Reported measurements

H2O (ice, 273 K) | measured | density 916.7 kg/m³
Y2O3 (300 K) | measured | density 5061 kg/m³
Cu (293 K) | measured | density 8955 kg/m³
Ti (α, commercially pure) | measured | density 4515 kg/m³
Pb3(OH)2(CO3)2 (hydrocerussite, rhombohedral) | measured | density 6820 kg/m³
CaSO4 (Cmcm, anhydrite) | measured | density 2970 kg/m³
HgI2 (298 K) | measured | density 6360 kg/m³
Cu (polycrystal, 99.95% electrolytic, annealed, 293 K) | measured | density 8900 kg/m³
Cu0.7Zn0.3 | measured | density 8500 kg/m³
NH4VO3 | measured | density 2304 kg/m³
PbFe12O19 (P63/mmc, magnetoplumbite, theoretical density from unit cell, 298 K) | measured | density 5690 kg/m³
LiBO2(H2O)8 | measured | density 1400 kg/m³
Fe3Al (Fm-3m, DO_3) | measured | density 6750 kg/m³
S (most common modification) | measured | density 2070 kg/m³
Fe (150 K) | measured | density 7890 kg/m³
ZnCr2O4 (Fd-3m) | measured | density 5290 kg/m³
CaO | measured | density 3320 kg/m³
Sn (most common modification) | measured | density 7310 kg/m³
Cu0.706Zn0.294 (brass, 70/30 by mass) | measured | density 8550 kg/m³
C0.6H0.4 (amorphous, film, a-C:H, rf-PECVD) | measured | density 1590 kg/m³
SiO2 (quartz, 200 K) | measured | density 2650 kg/m³
MgSiN2 (ceramic, 300 K) | measured | density 3140 kg/m³
Zn (100 K) | measured | density 7260 kg/m³
Al (most common modification) | measured | density 2698 kg/m³
Al2O3 (alumina) | measured | density 3975 kg/m³
Mg | measured | density 1761 kg/m³
LaS | measured | density 5660 kg/m³
Mo | measured | density 10240 kg/m³
LiF (Mg,Ti-doped phosphor) | measured | density 2600 kg/m³
Al(OH)3 (298 K) | measured | density 2420 kg/m³
C (amorphous, film, a-C, dc sputtered without ion bombardment) | measured | density 2100 kg/m³
Fe (1473 K) | measured | density 7492 kg/m³